| formula | unit cell, measured |
|---|---|
| BeAlSiO4(OH) (euclase) | a = 4.62 Å, b = 14.24 Å, c = 4.75 Å |
| Gd2Fe23B3 (I-43d, 298 K) | a = 14.11 Å |
| SiC (β) | a = 4.36 Å |
| NiP2 (NiP2 type, monoclinic) | b = 5.615 Å |
| P7Pt72Sn21 (P4/mmm, powder, AsPd5Tl type) | a = 3.94 Å, c = 6.95 Å |
| La4Ni3O10 (Ruddlesden-Popper type) | a = 5.413 Å, b = 28.033 Å, c = 5.441 Å |
| Pb10(VO4)6F2 (apatite) | a = 10.1 Å |
| Ca6Y4Si2P4O26 (apatite) | a = 9.36 Å, c = 6.84 Å |
| CsTaO3 (monoclinic) | a = 12.9 Å, b = 7.51 Å, c = 14.81 Å |
| NH4MnCl3 (low-temperature orthorhombic distorted perovskite, 4.2 K) | a = 7.05 Å, b = 7.05 Å, c = 10.23 Å |
| Na11.20Sn2SbS12 (tetragonal, 200 K) | a = 13.768 Å, c = 27.442 Å |
| K2CrO4 (orthorhombic) | a = 10.421 Å, b = 7.625 Å, c = 5.932 Å |
| In2S3 (film, cubic, Sn-doped, Sn:In 0.75% in spray solution, 298 K) | a = 10.696 Å |
| GdBO3 (P63/mmc, hexagonal) | a = 3.839 Å, c = 8.906 Å |
| Ir3Si4 (powder, Rh3Si4 type) | b = 3.697 Å |
| Fe(OH)Cl (α, α-Cu(OH)Cl type) | a = 5.929 Å, b = 6.662 Å, c = 6.006 Å |
| Rh0.942Cr0.058 (Fm-3m, α fcc, quenched from 900 °C) | a = 3.792 Å |
| NH4I (Pm-3m, cesium iodide type, low-temperature form, near transition at -17.6 C) | a = 4.37 Å |
| Cu3BiS3 (wittichenite) | a = 7.66 Å, b = 10.31 Å, c = 6.69 Å |
| TiC0.18N0.82 (cubic, natural solid solution, 1 part TiC to 4.7 parts TiN, from blast-furnace lining) | a = 4.242 Å |
| Sn24P19.3Br6.1I1.9 (Pm-3n, type-I clathrate) | a = 10.844 Å |
| LaMnO3 (monoclinic perovskite, monoclinic cell) | a = 7.96 Å, b = 7.698 Å, c = 7.96 Å |
| PuRh2 (Fd-3m, MgCu2 type) | a = 7.488 Å |
| NH4F (P63mc, wurtzite) | a = 4.439 Å, c = 7.163 Å |
| CaMn(SiO3)2 (bustamite, triclinic, A-centred cell, Z = 6) | a = 7.736 Å, b = 7.157 Å, c = 13.824 Å |
| CaAlSiO4(OH) (vuagnatite) | a = 7.055 Å, b = 8.543 Å, c = 5.683 Å |
| KBaXeNaO6 (Fm-3m, powder, double perovskite) | a = 8.319 Å |
| Sn (β, body-centered tetragonal) | a = 5.831 Å, c = 3.181 Å |
| ZrB12 (Fm-3m, UB12 type) | a = 7.408 Å |
| MgGeO3 (R-3, ilmenite) | a = 4.936 Å, c = 13.76 Å |
| Tl4O3 (monoclinic) | a = 10.88 Å |
| Mn0.995CoGe1.005 (powder, TiNiSi type, 298 K) | a = 5.945 Å, b = 3.824 Å, c = 7.054 Å |